Experimental results

- B4C (amorphous, film, sputtered at 450 C): Vickers hardness (lab-measured) 4800 kgf/mm²
- Si3N4 (ceramic, hot-pressed tool material): Vickers hardness (lab-measured) 2000 kgf/mm²
- Ca10(PO4)6(OH)2 (ceramic, hydroxyapatite): Vickers hardness (lab-measured) 600 kgf/mm²
- SiO2 (500 g load, parallel to optical axis, along c): Vickers hardness (lab-measured) 1260 kgf/mm²
- TiN (film, sputtered coating on X155CrVMo12-1 steel, HV0.025): Vickers hardness (lab-measured) 1855 kgf/mm²
- Mg0.9882Al0.0118 (polycrystal, approximate, cast and solution heat treated, before deformation, 298 K): Vickers hardness (lab-measured) 40 kgf/mm²
- BN (ceramic, cubic): Vickers hardness (lab-measured) 7500 kgf/mm²
- Ag (soft): Vickers hardness (lab-measured) 26 kgf/mm²
- Al2O3 (film, α, aerosol deposited at room temperature, nanocrystalline, over 95% dense): Vickers hardness (lab-measured) 1600 kgf/mm²
- Ti50Be40Zr10 (amorphous, metallic glass fibre): Vickers hardness (lab-measured) 740 kgf/mm²
- Pt0.9676Sn0.0324 (polycrystal, solution treated and water quenched): Vickers hardness (lab-measured) 123 kgf/mm²
- V2O3 (R-3c, corundum): Vickers hardness (lab-measured) 1850 kgf/mm²
- TaB2: Vickers hardness (lab-measured) 2000 kgf/mm²
- Al (film, 2 g load, CVD foil deposited at 553 K): Vickers hardness (lab-measured) 40 kgf/mm²
- SiC (amorphous, film, sputtered at 370 C on sapphire, load below 25 g): Vickers hardness (lab-measured) 4000 kgf/mm²
- CoCrFeMnNi (polycrystal, mechanically alloyed, spark plasma sintered at 850 C): Vickers hardness (lab-measured) 254.9 kgf/mm²
- PuAl4 (Imma, UAl4 type): Vickers hardness (lab-measured) 400 kgf/mm²
- Ti (polycrystal, bulk metallurgical metal): Vickers hardness (lab-measured) 97 kgf/mm²
- Ba8Ag4.1Ge41.4 (Pm-3n, clathrate-I): Vickers hardness (lab-measured) 488 kgf/mm²
- PbAs2S4 (sartorite): Vickers hardness (lab-measured) 196 kgf/mm²
- Cr (film, electrodeposited coating, typical value): Vickers hardness (lab-measured) 900 kgf/mm²
- U (polycrystal, extruded from powder at 800 C, 94% reduction, density 18.80 g/cm3): Vickers hardness (lab-measured) 285 kgf/mm²
- Mo0.9889Os0.0111 (186 K): Vickers hardness (lab-measured) 237 kgf/mm²
- Ag2HgS2 (P21/c, imiterite, 100 g load): Vickers hardness (lab-measured) 86 kgf/mm²